Measured properties

## KI (at 656 nm, 298 K)
Experimental results
refractive index: 1.6581